Laboratory data

Lu (P63/mmc, hcp (A3), 298 K) by measurement -> standard entropy 51 J/(mol K)
BaCl2(H2O)2 (P21/c, 298 K) by measurement -> standard entropy 203 J/(mol K)
Co (α (hcp), 298.15 K) by measurement -> standard entropy 30 J/(mol K)
CuSO4(H2O)3 (298.15 K) by measurement -> standard entropy 222 J/(mol K)
NiSO4(H2O)7 (morenosite, 298 K) by measurement -> standard entropy 379 J/(mol K)
Na2SeO4(H2O)10 (298.15 K) by measurement -> standard entropy 624 J/(mol K)
Al2TiO5 (rhomb, 298 K) by measurement -> standard entropy 110 J/(mol K)
Cu2GeS3 (298 K) by measurement -> standard entropy 190 J/(mol K)
S (monoclinic, 298 K) by measurement -> standard entropy 33 J/(mol K)
Ca3SiO5 (298 K) by measurement -> standard entropy 169 J/(mol K)
Li2O (298 K) by measurement -> standard entropy 38 J/(mol K)
Sn(OH)2 (298 K) by measurement -> standard entropy 155 J/(mol K)
K2S2O6 (P321, K1_1 type, 298 K) by measurement -> standard entropy 310 J/(mol K)
FeO (298.15 K) by measurement -> standard entropy 57 J/(mol K)
UO3(H2O) (Pbca, β, 298.15 K) by measurement -> standard entropy 126 J/(mol K)
ZrO2 (monoclinic, 298 K) by measurement -> standard entropy 50 J/(mol K)